HBO2 (α, orthorhombic) | measured | melting point 449.15 K
Y4Al2O9 | measured | melting point 2273 K
CoI2 | measured | melting point 789 K
HgBr2 (orthorhombic) | measured | melting point 511 K
PbS | measured | melting point 1386.5 K
Al (Fm-3m, α-Al, fcc) | measured | melting point 933.47 K
CrSb2 (Pnnm, loellingite, incongruent, peritectic temperature) | measured | melting point 991.3 K
Pt3Sb2 (incongruent) | measured | melting point 1012 K
Sn (I41/amd, β (tetragonal)) | measured | melting point 508 K
P4O10 | measured | melting point 693.15 K
Sr(OH)2 | measured | melting point 783.15 K
ThB2O5 (monoclinic) | measured | melting point 1763 K
N2F2 (trans isomer) | measured | melting point 101 K
Cu2HgSnSe4 | measured | melting point 983 K
CaAl2O4 (incongruent) | measured | melting point 1877 K
Al2O3 (dense) | measured | melting point 2322 K
SiI4 | measured | melting point 393 K
SiO2 (β-tridymite) | measured | melting point 1973 K
PuC | measured | melting point 1920 K
RbBr (cubic) | measured | melting point 965 K
Ni (approximate, commercial purity) | measured | melting point 1714 K
LiOH (tetragonal) | measured | melting point 744 K
XeF6 (solid) | measured | melting point 322.63 K
Al | measured | melting point 935 K